Experimental results

Measurements on GaSb (at 413.3 nm, derived from measured dielectric function) yield a reflectance of 44 %.

Measurements on AuAgTe4 (at 700 nm, sylvanite, maximum) yield a reflectance of 63 %.

By experiment, one obtains for C (at 400 nm, graphite, R1, minimum for polarised light) a reflectance of 7.9 %.

Measurements on TiO2 (P42/mnm, rutile, visible light, wavelength not stated; natural mineral, along c) yield a reflectance of 23 %.

By experiment, one obtains for NiAsS (gersdorffite, white light, natural mineral, mean value) a reflectance of 48 %.

By experiment, one obtains for Ag (film, at 600 nm, fresh film, approximate average) a reflectance of 95 %.

Measurements on Rh (at 2000 nm, polished surface) yield a reflectance of 91 %.

By experiment, one obtains for Mo (at 1000 nm) a reflectance of 58 %.

Measurements on Lu (at 400 nm, smooth surface, 298 K) yield a reflectance of 59 %.

Measurements on V7S8 (P3221, at 640 nm, eliopoulosite, natural mineral, ordinary ray, in the basal plane) yield a reflectance of 42 %.

By experiment, one obtains for Hg3(CO3)(OH)(H2O)2 (Pbca, at 650 nm, peterbaylissite, R1, lower of two polarised values, in air) a reflectance of 11 %.

Measurements on Pt (film, at 1500 nm, freshly evaporated opaque film) yield a reflectance of 82 %.

Measurements on Fe2O3 (R-3c, at 546 nm, hematite, along c) yield a reflectance of 25 %.

By experiment, one obtains for Ag3AuTe2 (I4132, at 700 nm, petzite) a reflectance of 37 %.

By experiment, one obtains for Bi2S3 (Pnma, at 580 nm, bismuthinite, R1, lower of two polarisations) a reflectance of 37 %.

Measurements on AlAg2 (at 578 nm) yield a reflectance of 72 %.

Measurements on Rh (at 1064 nm, polished surface) yield a reflectance of 84 %.

By experiment, one obtains for Fe3O4 (magnetite, visible light, rounded comparison standard) a reflectance of 20 %.

Measurements on Al (film, at 1500 nm, fresh vacuum-evaporated surface) yield a reflectance of 97 %.

By experiment, one obtains for Fe (at 450 nm) a reflectance of 59 %.

Measurements on InAs (F-43m, at 826.6 nm, zincblende, derived from measured dielectric function) yield a reflectance of 34 %.

By experiment, one obtains for AgAsS2 (C2/c, at 700 nm, smithite, R1, lower polarised reflectance) a reflectance of 30 %.

By experiment, one obtains for Co (at 12398 nm, along c) a reflectance of 98 %.

Measurements on CuS (P63/mmc, at 656 nm, covellite, in the basal plane) yield a reflectance of 5.9 %.

Measurements on Bi4TeS2 (R-3m, at 700 nm, joséite, R1, lower of two polarisations, natural mineral) yield a reflectance of 56 %.

Measurements on Pd (visible light) yield a reflectance of 57 %.

Measurements on CuAl2 (I4/mcm, at 700 nm, khatyrkite, R2 of polarised pair R1-R2, natural crystal with minor Zn) yield a reflectance of 80 %.

Measurements on MoS2 (at 400 nm, molybdenite, R1, lower of two polarisations) yield a reflectance of 21 %.

Measurements on Cu3Se2 (P-421m, at 400 nm, umangite, R1 of bireflectance pair) yield a reflectance of 26 %.

Measurements on Bi2S3 (at 546 nm, bismuthinite, approximate, in air, minimum over crystal orientations) yield a reflectance of 38 %.

By experiment, one obtains for Pb3Sn4FeSb2S14 (at 400 nm, cylindrite, R1, lower of two polarisations) a reflectance of 34 %.

Measurements on Au (at 1400 nm) yield a reflectance of 97 %.